Laboratory data

According to lab measurements, Mo2C (P63/mmc, β, L'3 hcp) has a unit cell of a = 3.012 Å, c = 4.736 Å.

According to lab measurements, GaOOH (α) has a unit cell of a = 4.51 Å, b = 9.75 Å, c = 2.965 Å.

In the laboratory, Cs2RbPdF6 (I4/mmm, tetragonal, F-centred cell (F4/mmm setting), 298 K) shows a unit cell of a = 9.06 Å, c = 9.57 Å.

In the laboratory, V17Ge31 (tP192 chimney-ladder) shows a unit cell of a = 5.91 Å, c = 83.65 Å.

According to lab measurements, Mg6Al2O9(H2O)13 (R-3m, meixnerite) has a unit cell of a = 3.046 Å, c = 22.93 Å.

In the laboratory, K2ZnCl4 (phase III, orthorhombic, 298 K) shows a unit cell of a = 26.7 Å, b = 12.26 Å, c = 7.28 Å.

According to lab measurements, (UO2)8(SO4)(OH)14(H2O)13 (jachymovite) has a unit cell of a = 18.553 Å, b = 9.276 Å, c = 13.532 Å.

According to lab measurements, RbBi2Ti2NbO10 has a unit cell of a = 5.417 Å, b = 5.459 Å, c = 30.491 Å.

According to lab measurements, Zn0.94Ni0.01Co0.05O (P63mc, powder, wurtzite, nominal composition, calcined at 1200 C) has a unit cell of c = 5.21 Å.

In the laboratory, BaTiO3 shows a unit cell of a = 3.99 Å.

According to lab measurements, AcOBr (P4/nmm, PbFCl type) has a unit cell of a = 4.27 Å, c = 7.4 Å.

According to lab measurements, Pd68Sn10Te21 (orthorhombic) has a unit cell of a = 19.373 Å, b = 10.391 Å, c = 6.289 Å.